Au (quenched from 700 C, 313 to 333 K) | experimental | vacancy migration energy 0.82 eV